Experiment gives GdB4 (P4/mbm) a unit cell of a = 7.133 Å, c = 4.047 Å.